Task: give the experimental result for LiNbO3 (approximate).
Answer: melting point 1250 °C

Q: What melting point has been measured for Rh5Si3?
A: 1470 °C.

Q: What melting point has been measured for S (orthorhombic, metastable melting point)?
A: 115 °C.

Q: What melting point has been measured for Zn (hexagonal (eta), galvanized coating layer, 0.03% Fe)?
A: 419 °C.

Q: What melting point has been measured for SrZrO3?
A: 2600 °C.

Q: What melting point has been measured for MgCl2(H2O)12 (incongruent)?
A: -16.4 °C.

Q: What melting point has been measured for Y2O3 (ceramic, bcc, 99.8% pure)?
A: 2410 °C.

Q: What melting point has been measured for Co3B?
A: 1093 °C.

Task: give the experimental result for NbCl4F.
Answer: melting point 201 °C

Task: give the experimental result for Mo5Si3.
Answer: melting point 2180 °C

Task: give the experimental result for CuBr (F-43m, zincblende).
Answer: melting point 504 °C

Q: What melting point has been measured for Sb (R-3m, As type)?
A: 631 °C.

Q: What melting point has been measured for CoSi2?
A: 1325 °C.

Q: What melting point has been measured for Mo3Si?
A: 2050 °C.

Q: What melting point has been measured for ZnSe (F-43m, zinc blende)?
A: 1500 °C.

Q: What melting point has been measured for Al2O3 (white fused alumina, 99.5% Al2O3)?
A: 2050 °C.